Values from experiment

| composition | Curie temperature [K], experimental |
|---|---|
| Gd (film, two-monolayer Gd(0001) on W(110)) | 281 |
| Nd3Co12NiB2 | 660 |
| MnAs | 320 |
| CdCr2S4 (polycrystal, at 1 T) | 92.1 |
| La0.6Nd0.2Na0.2MnO3 | 295 |
| EuO (Fm-3m, rocksalt) | 69.4 |
| Fe0.81Zn0.19 (α) | 943 |
| Sn0.95Co0.05O2 (film, dilute doped oxide, ferromagnetism possibly from impurity phases) | 650 |
| Fe1.45Ti0.55O3 (ceramic, approximate) | 610 |
| Mn0.33NbS2 (P6322) | 48 |
| MgFe2O4 (spinel, 10% of Mg on tetrahedral sites) | 713 |
| Er0.4Ho0.6Rh4B4 (tetragonal, Ho moments order along c, from superconducting state) | 3.6 |
| FePt (L1_0) | 750 |
| Fe1.8Ge0.1Cu1.1O4 (approximate) | 709 |
| Fe1.8Ni0.2P (approximate) | 340 |
| GdRh | 24 |
| Fe0.65Co0.35 (cubic) | 1210 |
| PrSi2 | 10.5 |
| Fe1.29Cr1.42Ti0.29O4 (magnetic transition from sharp drop of magnetisation on warming) | 120 |
| Fe3O4 (approximate value) | 850 |
| La0.5Ca0.5MnO3 (on cooling; charge-ordered antiferromagnet at lower temperature) | 210 |
| Y2Fe14B (tetragonal) | 571 |
| Cd0.5Fe1.5SnS4 | 153 |
| CrNb3S6 (P6322, polycrystal, ordering is long-period helimagnetic, ferromagnetic-like response) | 130 |
| DyCu4Ag (F-43m, polycrystal, AuBe5 type) | 25 |
| Fe75P15C10 (amorphous) | 596.5 |
| HoGa (Cmcm, CrB type) | 66 |
| PrFe4B4 (R1+eFe4B4 tetragonal (eta phase), approximate formula, slight rare-earth excess) | 7.5 |
| La0.67Ba0.33MnO3 (ceramic) | 343 |
| CuAg0.25Cr2Te4 | 330 |
| La0.5Bi0.5Mn0.7Fe0.3O3 (approximate, glassy ferromagnet) | 110 |
| Fe0.54V0.46 (quenched from 1000 C, approximate) | 100 |